Experimental results

composition & method & Curie temperature [K] \\
\hline
La2CoMnO6 (double perovskite) & experiment & 230 \\
NiMnF6 & experiment & 39 \\
Ni50Mn35.5In14.5 (Fm-3m, polycrystal, L2_1 austenite, ribbon annealed 10 min at 1123 K) & experiment & 302 \\
YFe2 (Fd-3m, MgCu2 type) & experiment & 535 \\
GdZn & experiment & 268 \\
Bi1.91Mn0.09Te3 (bulk) & experiment & 13 \\
MnCr2S3.9Se0.1 (Fd-3m, spinel) & experiment & 72 \\
Pr0.5Sr0.5MnO3 (perovskite, ferromagnetic metal to paramagnetic insulator; antiferromagnetic at lower temperature) & experiment & 270 \\
TbTiO3 (ferrimagnetic, non-collinear) & experiment & 49 \\
Fe2.33N (ε) & experiment & 275 \\
NiFe2O4 & experiment & 850 \\
NdFeMnO5 (Pbam, polycrystal, orthorhombic Pbam, approximate, minor secondary phases present) & experiment & 110 \\
Ti0.72Fe2.28O4 (Fd-3m, spinel, ferrimagnetic Néel temperature) & experiment & 352 \\
CdCr2Se4 (spinel, bulk, n-type doped) & experiment & 130 \\
YFe2 (Fd-3m, MgCu2 type) & experiment & 533 \\
Ga0.91Mn0.09As (F-43m, film, zincblende, after annealing) & experiment & 185 \\
Rh2CoSb & experiment & 450 \\
Fe80Ni10Zr10 (amorphous) & experiment & 359 \\
EuLu2O4 & experiment & 9.5 \\
Fe (bcc (α)) & experiment & 1043 \\
HoPt2 (approximate) & experiment & 9 \\
ErAl2 & experiment & 12 \\
Fe1.9Ga1.1O4 (spinel) & experiment & 470 \\
Tb1.98Y1.02Fe5O12 (Ia-3d, garnet, approximate, ferrimagnetic ordering) & experiment & 560 \\